Laboratory data

## ZrZn22 (Fd-3m, fcc)
Experimental results
unit cell: a = 14.103 Å

## Ca2SiO4 (larnite, β, 298 K)
Experimental results
unit cell: a = 5.48 Å, b = 6.76 Å, c = 9.28 Å

## La1.85Sr0.15CuO4 (I4/mmm, ceramic, K2NiF4 type, oxygen deficient, annealed in inert gas, nominal composition)
Experimental results
unit cell: a = 3.79 Å, c = 13.314 Å

## Bi2Se3 (R-3m, film, nearly stoichiometric film on InP(111), Bi2Se5 target, 298 K)
Experimental results
unit cell: c = 28.25 Å

## Cu2CdSiS4 (orthorhombic, low-temperature modification)
Experimental results
unit cell: c = 6.254 Å

## Zr6Br12 (R-3, powder, Zr6I12 type)
Experimental results
unit cell: a = 13.577 Å, c = 9.287 Å

## MnPt (P4/mmm, CuAuI type, face-centred tetragonal cell, 298 K)
Experimental results
unit cell: a = 4 Å, c = 3.67 Å

## FeCo (Im-3m, wairauite)
Experimental results
unit cell: a = 2.86 Å

## Fe2WO6
Experimental results
unit cell: a = 4.566 Å, b = 16.72 Å, c = 4.954 Å

## Mn7Zn4(AsO4)2(SiO4)2(OH)8 (kolicite)
Experimental results
unit cell: a = 18.59 Å, b = 8.789 Å, c = 12.04 Å

## SiO2 (P213, high cristobalite, 1573 K)
Experimental results
unit cell: a = 7.147 Å

## Ni2PSn (Ni2PSn type, annealed at 700 °C, in Ni-P-Sn multiphase sample)
Experimental results
unit cell: c = 5.089 Å

## Ni0.993P0.007 (Fm-3m, powder, Cu type, annealed at 700 °C, 298 K)
Experimental results
unit cell: a = 3.524 Å

## Eu2CuO4 (I4/mmm, ceramic, T', sintered 1000 C, argon annealed 875 C)
Experimental results
unit cell: a = 3.903 Å, c = 11.903 Å

## HoRhSn (P-62m, Fe2P type)
Experimental results
unit cell: a = 7.527 Å, c = 3.748 Å

## NpFe2 (Fd-3m, cubic Laves phase (MgCu2 type))
Experimental results
unit cell: a = 7.144 Å